Reported measurements

Measurements on Si (migration energy of interstitial metal, for Co) yield an activation energy of diffusion of 0.37 eV.
Measurements on Si (neutral and positive vacancy terms, for B) yield an activation energy of diffusion of 3.5 eV.
Measurements on Sn (tetragonal, for Au, in the basal plane) yield an activation energy of diffusion of 0.77 eV.
Measurements on V (for C, 1118 to 1403 K) yield an activation energy of diffusion of 1.2 eV.
By experiment, one obtains for GaAs (implanted Be, during annealing, for Be) an activation energy of diffusion of 0.7 eV.
By experiment, one obtains for SiO2 (quartz, H-D exchange in OH-containing crystals, above 700 C, for H) an activation energy of diffusion of 1.8 eV.
By experiment, one obtains for Cu2O (approximate, lattice diffusion, at fixed oxygen pressure, for O) an activation energy of diffusion of 1.5 eV.
Measurements on NaF (powder, higher-temperature range, for Na, 823 to 923 K) yield an activation energy of diffusion of 2 eV.
Measurements on Ca0.67Na0.33Al1.67Si2.33O8 (plagioclase, in air, for La, along perpendicular to [010]) yield an activation energy of diffusion of 4.8 eV.
By experiment, one obtains for KBr (ion bombarded, for Ar, 293 to 573 K) an activation energy of diffusion of 1.5 eV.
By experiment, one obtains for Si (amorphous, film, hydrogenated a-Si:H with 1% hydrogen, deposited above 500 °C, for H) an activation energy of diffusion of 2.1 eV.
By experiment, one obtains for ZnFe2O4 (Fd-3m, spinel, 65Zn tracer, for Zn) an activation energy of diffusion of 3.7 eV.
Measurements on Ni0.58Al0.42 (β, for Ni, 1273 to 1623 K) yield an activation energy of diffusion of 2.2 eV.
Measurements on SiO2 (amorphous, for P) yield an activation energy of diffusion of 1.5 eV.
Measurements on BeO (for O, 1833 to 2003 K) yield an activation energy of diffusion of 3 eV.
By experiment, one obtains for SiO2 (amorphous, for H2, 673 to 1173 K) an activation energy of diffusion of 0.45 eV.
Measurements on Ge (for In) yield an activation energy of diffusion of 3.1 eV.
By experiment, one obtains for Si (substitutional Au, for Au, 973 to 1573 K) an activation energy of diffusion of 2 eV.
Measurements on Si (extrinsic, P about 1e20 cm-3, inert N2 anneal, for P, along [111], 1273 to 1473 K) yield an activation energy of diffusion of 3.5 eV.
Measurements on W (for B, 1173 to 1573 K) yield an activation energy of diffusion of 0.75 eV.
Measurements on CsI (Pm-3m, CsCl structure, for Cs, 593 to 823 K) yield an activation energy of diffusion of 1.5 eV.
Measurements on AgCl (for Co, 573 to 698 K) yield an activation energy of diffusion of 0.76 eV.
By experiment, one obtains for GaAs (apparent activation energy, for Cu) an activation energy of diffusion of 0.53 eV.
By experiment, one obtains for KBr (heated in Tl metal vapor, for Tl, 793 to 973 K) an activation energy of diffusion of 2 eV.
By experiment, one obtains for Fe (Fm-3m, fcc, for C) an activation energy of diffusion of 1.4 eV.
Measurements on Sn (for Sn) yield an activation energy of diffusion of 1 eV.
By experiment, one obtains for LiF (Fm-3m, NaCl type, for Li, 923 to 1073 K) an activation energy of diffusion of 1.9 eV.
By experiment, one obtains for Si (approximate value, for Er) an activation energy of diffusion of 5 eV.
By experiment, one obtains for Al (fcc, self-diffusion, for Al) an activation energy of diffusion of 1.4 eV.
Measurements on Ge (interstitial mechanism, for He) yield an activation energy of diffusion of 0.7 eV.
By experiment, one obtains for Fe (Fm-3m, γ (fcc), for Fe) an activation energy of diffusion of 2.9 eV.
Measurements on Ba (for H, 473 to 893 K) yield an activation energy of diffusion of 0.2 eV.